[experimental] SiC (15R, indirect, exciton energy gap, 6 K): optical gap = 3.0 eV
[experimental] ZnO (film, spin-coated sol-gel film on texturized silicon, photoluminescence): optical gap = 3.4 eV
[experimental] TiO1.85C0.15 (film, C-doped TiO2 made by flame oxidation of Ti, absorption edge at 535 nm): optical gap = 2.3 eV
[experimental] SnS2 (film, hexagonal): optical gap = 2.2 eV
[experimental] Si (amorphous, film, hydrogenated a-Si:H, undoped, PECVD at 240 C, annealed, transmission and reflection): optical gap = 1.7 eV
[experimental] Fe2O3 (amorphous, film, direct, electrodeposited, X-ray amorphous): optical gap = 2.2 eV
[experimental] Fe2O3 (R-3c, film, hematite, pyrolysis film, IPCE photocurrent spectroscopy): optical gap = 2.0 eV
[experimental] BiCuSe0.92Te0.08O (polycrystal, optical absorption, 298 K): optical gap = 0.7 eV